Experimental results

BiNi2BP2O10 (calculated from X-ray cell) by measurement -> density 5.37 g/cm³
CaSn3 (273 K) by measurement -> density 6.01 g/cm³
Yb5In2Sb6 (orthorhombic, calculated from X-ray cell) by measurement -> density 7.891 g/cm³
BaCO3 by measurement -> density 4.28 g/cm³
Al (metal wire or fibre) by measurement -> density 2.7 g/cm³
BeSe by measurement -> density 4.32 g/cm³
SiO2 (amorphous, fused quartz glass, unheated, 298 K) by measurement -> density 2.21 g/cm³
Mn (cubic (complex), 295 K) by measurement -> density 7.44 g/cm³
Ce2S3 (cubic) by measurement -> density 5.19 g/cm³
CoAs (modderite) by measurement -> density 8.28 g/cm³
ErRh1.1Sn3.6 (phase II or III, not distinguished, 298 K) by measurement -> density 9.1 g/cm³
CaF2 (Fm-3m, CaF2 type) by measurement -> density 3.18 g/cm³
NiTi (nitinol shape memory wire, 55% Ni 45% Ti) by measurement -> density 6.45 g/cm³
NiTi (polycrystal, 55 wt% Ni, near-equiatomic) by measurement -> density 6.45 g/cm³
In18Sn7S34 (orthorhombic, calculated from X-ray cell) by measurement -> density 5.03 g/cm³
I2 by measurement -> density 4.98 g/cm³